Measured properties

Measurements on GaAs (F-43m, 1e+17 carriers per cm³, zincblende, 300 K) yield an electron mobility of 4800 cm²/(V s).
By experiment, one obtains for PbSe (approximate, 298 K) an electron mobility of 900 cm²/(V s).
By experiment, one obtains for InSb (1.7e+16 carriers per cm³, n-type, ohmic (low field), 77 K) an electron mobility of 100000 cm²/(V s).
Measurements on ZnO (film, 2e+19 carriers per cm³, 1 mol% F doped, polycrystalline spray-deposited film, Hall, 298 K) yield an electron mobility of 4.52 cm²/(V s).